Laboratory data

Task: give the experimental result for NiHPO4(H2O)7 (powder, orthorhombic).
Answer: unit cell a = 6.936 Å, b = 6.109 Å, c = 11.174 Å

Q: What unit cell has been measured for Mo5Si3 (tetragonal)?
A: a = 9.648 Å, c = 4.913 Å.

Q: What unit cell has been measured for Dy2O3 (X-type, cubic, 2643 K)?
A: a = 4.25 Å.

Q: What unit cell has been measured for Ga (A11)?
A: a = 4.517 Å, b = 7.645 Å, c = 4.511 Å.

Q: What unit cell has been measured for Rh10Ga17 (tP108 chimney-ladder)?
A: a = 5.813 Å, c = 47.46 Å.

Q: What unit cell has been measured for N2 (Pa-3, α, 20 K)?
A: a = 5.661 Å.

Task: give the experimental result for I (orthorhombic, 110 K).
Answer: unit cell a = 7.136 Å, b = 4.686 Å, c = 9.784 Å

Q: What unit cell has been measured for Fe2.1Zn0.9O4 (Fd-3m, powder, spinel, nominal composition, fine co-precipitated powder, averaged over hk0 planes)?
A: a = 8.447 Å.